When PbSe (approximate, 298 K) is measured, the hole mobility is 700 cm²/(V s).

Researchers measured CdSe (semi-insulating, vapour-grown, drift, 298 K) and found that its hole mobility is 75 cm²/(V s).

When Si (very pure, drift, 290 K) is measured, the hole mobility is 480 cm²/(V s).

Researchers measured GaAs (Cr-doped, 300 K) and found that its hole mobility is 400 cm²/(V s).

Researchers measured InP (F-43m, zincblende, 300 K) and found that its hole mobility is 160 cm²/(V s).

When Si (298 K) is measured, the hole mobility is 471 cm²/(V s).

Researchers measured GaN (F-43m, film, 8e+18 carriers per cm³, zinc blende, p-type, on (100) GaAs, Hall, 300 K) and found that its hole mobility is 3 cm²/(V s).

When GaAs (high purity, lattice-scattering limited, 300 K) is measured, the hole mobility is 400 cm²/(V s).

Researchers measured C (diamond, natural IIb, typical crystals, 298 K) and found that its hole mobility is 520 cm²/(V s).

When Bi2Te3 (maximum reported value, 298 K) is measured, the hole mobility is 680 cm²/(V s).

Researchers measured Tl2SnTe5 (I4/mcm, 2.8e+19 carriers per cm³, tetragonal, p-type, undoped, Hall, 298 K) and found that its hole mobility is 55 cm²/(V s).

When GaAs (F-43m, zincblende, heavy holes, 300 K) is measured, the hole mobility is 400 cm²/(V s).

When ZnTe (highest experimental value, Hall, 300 K) is measured, the hole mobility is 110 cm²/(V s).

When GeSe (Pnma, orthorhombic, p-type) is measured, the hole mobility is 128.6 cm²/(V s).

Researchers measured Sb2Te3 (film, 9e+19 carriers per cm³, 60.4% Te, deposited at 180 C, Hall) and found that its hole mobility is 28.4 cm²/(V s).

Researchers measured Hg0.7Cd0.3Te (film, 1.5e+17 carriers per cm³, p-type, as-grown epilayer, Hall, 77 K) and found that its hole mobility is 114 cm²/(V s).